Na2MnCl4 (incongruent) by measurement -> melting point 446 °C
Sb2Te3 (rhombohedral) by measurement -> melting point 618 °C